Values from experiment

According to lab measurements, Ca2P2O7 (298 K) has a formation enthalpy of -3340 kJ/mol.
According to lab measurements, Al4C3 (298 K) has a formation enthalpy of -215 kJ/mol.
According to lab measurements, BaO (298 K) has a formation enthalpy of -559 kJ/mol.
According to lab measurements, CaSiO3 (α, 298 K) has a formation enthalpy of -1630 kJ/mol.
In the laboratory, H4P2O7 (relative to white phosphorus, 298.15 K) shows a formation enthalpy of -2240 kJ/mol.
According to lab measurements, SrWO4 (tetragonal) has a formation enthalpy of -1660 kJ/mol.
According to lab measurements, S (monoclinic, relative to orthorhombic sulfur, 298 K) has a formation enthalpy of 0.33 kJ/mol.
According to lab measurements, SrO2 (298 K) has a formation enthalpy of -640 kJ/mol.
According to lab measurements, EuI2 (P2/c, monoclinic, 298.15 K) has a formation enthalpy of -577 kJ/mol.
In the laboratory, Fe2O3 (R-3c, hematite, 298 K) shows a formation enthalpy of -823 kJ/mol.
According to lab measurements, CdBr2 (293 K) has a formation enthalpy of -314 kJ/mol.
In the laboratory, Tl5Se2I (298 K) shows a formation enthalpy of -345 kJ/mol.